Q: What activation energy of diffusion has been measured for In (for Ag, in the basal plane, 298 to 413 K)?
A: 54 kJ/mol.

Task: give the experimental result for Co0.805Ni0.195 (for Co, 1436 to 1666 K).
Answer: activation energy of diffusion 276 kJ/mol

Q: What activation energy of diffusion has been measured for Au (dilute, for Ni)?
A: 188 kJ/mol.

Task: give the experimental result for Ca2MgSi2O7 (akermanite, tracer, in N2, for Sr, along c, 1373 to 1573 K).
Answer: activation energy of diffusion 380 kJ/mol

Q: What activation energy of diffusion has been measured for Ag (for Sn, 893 to 1073 K)?
A: 161 kJ/mol.

Task: give the experimental result for Cd (P63/mmc, hcp, for Cd, along c).
Answer: activation energy of diffusion 76 kJ/mol

Task: give the experimental result for Al (for Si).
Answer: activation energy of diffusion 135 kJ/mol

Task: give the experimental result for CaCO3 (R-3c, calcite, wet conditions, oxygen transported as water, for O).
Answer: activation energy of diffusion 173 kJ/mol

Task: give the experimental result for Ag (for Ag, 773 to 1173 K).
Answer: activation energy of diffusion 192 kJ/mol

Q: What activation energy of diffusion has been measured for Nb (for C)?
A: 142 kJ/mol.

Q: What activation energy of diffusion has been measured for Fe (bcc, for N)?
A: 74 kJ/mol.

Q: What activation energy of diffusion has been measured for Zr (α, for Cu, along c, 888 to 1132 K)?
A: 154 kJ/mol.

Task: give the experimental result for KCl (for Eu, 700 to 820 K).
Answer: activation energy of diffusion 124 kJ/mol

Q: What activation energy of diffusion has been measured for Ti0.907Cr0.093 (for Cr, 1173 to 1473 K)?
A: 168 kJ/mol.

Task: give the experimental result for Fe2Al (A2/B2, approximate composition, for Fe).
Answer: activation energy of diffusion 241 kJ/mol

Q: What activation energy of diffusion has been measured for TiAl (P4/mmm, L1_0, for Zr)?
A: 348 kJ/mol.

Q: What activation energy of diffusion has been measured for Ni (for Fe, 1200 to 1800 K)?
A: 255 kJ/mol.

Q: What activation energy of diffusion has been measured for Ti (polycrystal, α, for Si, 923 to 1073 K)?
A: 105 kJ/mol.

Task: give the experimental result for Cu0.983In0.017 (polycrystal, for Cu, 1005 to 1145 K).
Answer: activation energy of diffusion 190 kJ/mol

Q: What activation energy of diffusion has been measured for Ta (for Y, 1473 to 1773 K)?
A: 302 kJ/mol.

Task: give the experimental result for Fe (γ, for Fe).
Answer: activation energy of diffusion 279 kJ/mol

Q: What activation energy of diffusion has been measured for Ti (polycrystal, β, for Mo, 1373 to 1833 K)?
A: 215 kJ/mol.

Q: What activation energy of diffusion has been measured for Cr0.384Ni0.616 (polycrystal, for Fe, 1286 to 1536 K)?
A: 287 kJ/mol.

Task: give the experimental result for Pu0.6Zr0.4 (polycrystal, for Pu, 913 to 1113 K).
Answer: activation energy of diffusion 124 kJ/mol

Task: give the experimental result for Cr0.236Ni0.764 (polycrystal, for Cr, 1286 to 1536 K).
Answer: activation energy of diffusion 298 kJ/mol

Task: give the experimental result for Cd (for Ag, in the basal plane, 478 to 583 K).
Answer: activation energy of diffusion 105 kJ/mol

Task: give the experimental result for Zr (Im-3m, polycrystal, β, for S, 1428 to 1523 K).
Answer: activation energy of diffusion 162 kJ/mol

Q: What activation energy of diffusion has been measured for Cu (for Zn)?
A: 171 kJ/mol.

Q: What activation energy of diffusion has been measured for Fe (γ, for V, 1375 to 1629 K)?
A: 274 kJ/mol.

Task: give the experimental result for SF6 (bcc, molecular self-diffusion, for SF6).
Answer: activation energy of diffusion 52 kJ/mol

Q: What activation energy of diffusion has been measured for CaCO3 (R-3c, calcite, in CO2/H2O, for C, in the basal plane, 773 to 1073 K)?
A: 364 kJ/mol.

Q: What activation energy of diffusion has been measured for Zr0.92Al0.08 (interdiffusion, for Al, 1373 to 1573 K)?
A: 169 kJ/mol.